Fe by measurement -> transverse speed of sound 3220 m/s
Zn4Si2O7(OH)2(H2O) (hemimorphite, single observed shear mode, near a-c plane; along = direction cosines, along [-0.102,-0.012,-0.995], 298 K) by measurement -> transverse speed of sound 3367 m/s
Ni (polycrystal, fcc) by measurement -> transverse speed of sound 3105 m/s
Zn4Si2O7(OH)2(H2O) (hemimorphite, single observed shear mode, near a-b plane; along = direction cosines, along [-0.742,0.671,-0.001], 298 K) by measurement -> transverse speed of sound 2389 m/s